| Crystal | Forbidden gap (eV) |
|---|---|
| Sn4As3 | 0 |
| Cu4SnS4 | 0.92 |
| Cs2HgSn3Se8 | 1.96 |
| Rh4Sn13Sr3 | 0 |
| Li2BaSnS4 | 3.07 |
| Ce3Sn7 | 0 |